Researchers measured TiC (ceramic, specific gravity 4.5, 293 K) and found that its resistivity is 50 μΩ cm.
When FeMn (film, γ) is measured, the resistivity is 90 μΩ cm.
Researchers measured As (trigonal, along c, 298 K) and found that its resistivity is 35.6 μΩ cm.
Researchers measured Ce (Fm-3m, γ, fcc, 298 K) and found that its resistivity is 75.3 μΩ cm.
When Li (electrical conductivity) is measured, the resistivity is 9.43 μΩ cm.
When NiSi (bulk material, depends strongly on preparation) is measured, the resistivity is 30 μΩ cm.
Researchers measured Ti5Si3 (P63/mcm, D8_8) and found that its resistivity is 50 μΩ cm.
Researchers measured Fe (nominally pure) and found that its resistivity is 10 μΩ cm.
Researchers measured InBi and found that its resistivity is 100 μΩ cm.
Researchers measured Ga (α, 295 K) and found that its resistivity is 14.9 μΩ cm.
When V3B2 (tetragonal) is measured, the resistivity is 19 μΩ cm.
When Eu (polycrystal, bcc, 100 K) is measured, the resistivity is 84 μΩ cm.
Researchers measured Re (P63/mmc, A3, 293 K) and found that its resistivity is 19.2 μΩ cm.
When Cu (Fm-3m, fcc, limit for highest purity, annealed, 273 K) is measured, the resistivity is 1.55 μΩ cm.
When Ag (conductivity, electrolytic, 90 K) is measured, the resistivity is 0.3897 μΩ cm.
Researchers measured TiNi (Ti-55 wt% Ni, nominally equiatomic, 1173 K) and found that its resistivity is 132 μΩ cm.
When Th is measured, the resistivity is 15.3 μΩ cm.
Researchers measured Cu0.046Ni0.954 (5 wt% Cu, 100 K) and found that its resistivity is 5.2 μΩ cm.
When Mg (273 K) is measured, the resistivity is 4.31 μΩ cm.
When HfGe2 is measured, the resistivity is 58.7 μΩ cm.
Researchers measured Bi (printed as conductivity, 523 K) and found that its resistivity is 274 μΩ cm.
Researchers measured Cr3Si (293 K) and found that its resistivity is 35 μΩ cm.
When Fe0.612Ni0.388 (400 K) is measured, the resistivity is 73.9 μΩ cm.
When Os (200 K) is measured, the resistivity is 5.49 μΩ cm.
When Au0.829Pd0.171 (solid solution) is measured, the resistivity is 8.22 μΩ cm.
When TiN (film, sputtered 0.1 um film, stoichiometric) is measured, the resistivity is 165 μΩ cm.
When Sn (tetragonal, along c, 298 K) is measured, the resistivity is 13.3 μΩ cm.
When Pt0.958W0.042 (formula converted from nominal weight percent) is measured, the resistivity is 36 μΩ cm.
When Yb (fcc) is measured, the resistivity is 29 μΩ cm.
Researchers measured MoB (α, tetragonal) and found that its resistivity is 45 μΩ cm.
Researchers measured Hg (solid, in the basal plane, 200 K) and found that its resistivity is 19.71 μΩ cm.
When Ni (bulk, 293 K) is measured, the resistivity is 6.8 μΩ cm.